Reported measurements

## W
Measured results
work function: 4.565 eV

## HfO2 (activated, 1300 to 1500 K)
Measured results
work function: 3.76 eV

## Pt (electrode metal)
Measured results
work function: 5.3 eV

## Ag (average for cleanest surfaces)
Measured results
work function: 4.7 eV

## Ta (Im-3m, bcc)
Measured results
work function: 4.19 eV

## Cu (polycrystal, Richardson value with fitted prefactor)
Measured results
work function: 4.6 eV

## Cu (Fm-3m, A1 (fcc))
Measured results
work function: 4.36 eV

## W ((100) face, CVD coating from WF6, approximate value)
Measured results
work function: 4.7 eV